Task: give the experimental result for V3Pd (Pm-3n, A15, highest reported, composition may deviate from 3:1).
Answer: superconducting temperature 0.08 K

Q: What superconducting temperature has been measured for Nd1.85Ce0.15CuO3.96 (n-type, annealed in reducing atmosphere)?
A: 24 K.

Task: give the experimental result for La1.85Ba0.15CuO4 (approximate maximum of Tc versus x).
Answer: superconducting temperature 30 K

Q: What superconducting temperature has been measured for ThS?
A: 0.525 K.

Task: give the experimental result for Sn (zero-disorder value).
Answer: superconducting temperature 3.72 K

Task: give the experimental result for Bi2Sr2CaCu2O8 (Bi-2212, approximate, transition midpoint, annealed at 745 C in 1000 mbar O2).
Answer: superconducting temperature 87 K

Q: What superconducting temperature has been measured for Sn?
A: 3.721 K.

Task: give the experimental result for CaAlSi.
Answer: superconducting temperature 7.8 K